Experimental results

Experiment gives PrPt2 (Fd-3m, MgCu2 type) a unit cell of a = 7.711 Å. Experiments find that NaCeTiNbO6F (Fd-3m, pyrochlore) has a unit cell of a = 10.374 Å. Experiment gives Ni50Mn26.25Ga23.75 (Fm-3m, powder, L21, 298 K) a unit cell of a = 5.8 Å. Experiment gives Pd (Fm-3m, fcc) a unit cell of a = 3.888 Å. Experiment gives Y3Fe5O12 (Ia-3d, garnet, undoped) a unit cell of a = 12.38 Å. Experiment gives InFeMnO4 (R-3m, (1,1)-type) a unit cell of a = 3.356 Å. Experiment gives MnS (Fm-3m, rock salt, 130 K) a unit cell of a = 5.202 Å. Experiments find that Fe3Pt (Pm-3m, L1_2 cubic) has a unit cell of a = 3.73 Å. Experiments find that Ba7Al13 (P-3m1, trigonal, listed as BaAl2, stoichiometry later revised to Ba7Al13) has a unit cell of a = 6.1 Å. Experiment gives AgGa0.4In0.6Se2 (I-42d, chalcopyrite) a unit cell of a = 6.053 Å, c = 11.359 Å. Experiment gives PrBa2Cu3O7 a unit cell of a = 3.878 Å, b = 3.94 Å, c = 11.761 Å. Experiments find that YbNi7B3 (I41/amd, 298 K) has a unit cell of a = 7.647 Å. Experiments find that Tl2PtCl6 (Fm-3m, K2PtCl6 type) has a unit cell of a = 9.76 Å. Experiments find that Mg6Cr2(OH)16CO3(H2O)4 (P63/mmc, barbertonite) has a unit cell of a = 6.17 Å, c = 15.52 Å. Experiment gives Zr4Al3 (hexagonal) a unit cell of a = 5.424 Å, c = 5.405 Å. Experiment gives K2PdCl4 (tetragonal) a unit cell of c = 4.1 Å.